Laboratory data

When GaAs (film, n-type LPE layer, peak value, carriers below about 1e15 cm-3, Hall, 77 K) is measured, the electron mobility is 100000 cm²/(V s).
Researchers measured MoS2 (layered dichalcogenide, approximate, in the basal plane) and found that its electron mobility is 200 cm²/(V s).
Researchers measured ZnO (film, 298 K) and found that its electron mobility is 400 cm²/(V s).
When C (Fd-3m, diamond, typical moderately doped material, 300 K) is measured, the electron mobility is 2000 cm²/(V s).
Researchers measured CdSc2S4 (Fd-3m, 2.8e+15 carriers per cm³, spinel, n-type, Ga-doped) and found that its electron mobility is 4.9 cm²/(V s).
When ZnGa2O4 (spinel, n-type, melt-grown, approximate maximum, electron concentration above 1e19 cm-3, Hall) is measured, the electron mobility is 100 cm²/(V s).
When CuInS2 (I-42d, chalcopyrite) is measured, the electron mobility is 200 cm²/(V s).
Researchers measured ZnO (approximate, single-crystalline layer on MgZnO buffer) and found that its electron mobility is 400 cm²/(V s).